Measured properties

Task: give the experimental result for HfBe13 (face-centered cubic).
Answer: density 3.93 g/cm³

Q: What density has been measured for Pb3SeO5 (tetragonal, calculated from X-ray cell)?
A: 7.91 g/cm³.